formula & method & unit cell \\
\hline
Cs3AlAs2 (monoclinic) & experiment & a = 11.458 Å, b = 8.831 Å, c = 19.453 Å \\
MoC (P63/mmc, γ', TiAs type, 298 K) & experiment & a = 2.932 Å, c = 10.97 Å \\
TbTl3 (Pm-3m, ordered Cu3Au type) & experiment & a = 4.679 Å \\
RhBi2 (arsenopyrite, 298 K) & experiment & a = 6.921 Å \\
Eu3S4 (I-43d, Th3P4 type) & experiment & a = 8.527 Å \\
Ge (FCC) & experiment & a = 5.657 Å \\
Sr5Nb5O17 & experiment & a = 32.456 Å, b = 5.671 Å, c = 3.995 Å \\
Y2C3 (I-43d, Pu2C3 type) & experiment & a = 8.226 Å \\